Measured properties

[experimental] U (α, adiabatic, 298 K): elastic constant C55 = 73.4 GPa
[experimental] Zr (hexagonal, 298 K): elastic constant C55 = 32 GPa